Measured properties

composition, source, Debye temperature [K]
"Pb (fit where Cv is about half the Dulong-Petit value, calorimetric)", experimental, 88
"NbO (ordered defect NaCl, extrapolated to 0 K, calorimetric)", experimental, 657
"Cu (fitted to room-temperature data, calorimetric, 298 K)", experimental, 315
KI (elastic), experimental, 131.5
"Be (fit to specific heat at temperatures near the Debye temperature, calorimetric)", experimental, 900
"Kr (solid, from data near half the Debye temperature, calorimetric)", experimental, 60
Au (calorimetric), experimental, 164
LiF, experimental, 686
"I (fit of Debye model to heat capacity, calorimetric)", experimental, 106
"Lu (P63/mmc, hcp, diffraction, 298 K)", experimental, 148
Pb (value used to scale measured specific heat to Debye curve), experimental, 88
Cr, experimental, 440